Values from experiment

compound	hole mass (measured) [m_e]
CdS	0.64
GaP (F-43m, zincblende, heavy holes)	0.54
SnSe (orthorhombic, mass anisotropy 1:1:4, 4 K)	0.5
Ge (average weighted mass)	0.37
GaSb (density-of-states)	0.34
HgTe (F-43m, zinc blende, single value)	0.42
Ge (approximate, heavy holes)	0.3
HgTe (F-43m, zincblende, density-of-states)	0.35
HgTe	0.3
PbTe (L valleys [111], band curvature mass, transverse, 298 K)	0.02
CoSb3 (1e+17 carriers per cm³, skutterudite, p-type, non-parabolic Kane band analysis, rises with carrier concentration)	0.071
Ge (heavy holes, 298 K)	0.31
CuI (F-43m, γ, zincblende)	1.4
InAs0.64Sb0.36 (polycrystal, 3.4e+16 carriers per cm³, n-type sample, heavy holes, 300 K)	0.46
ZnS (α, in the basal plane)	0.5
In0.53Ga0.47As (light holes, 300 K)	0.053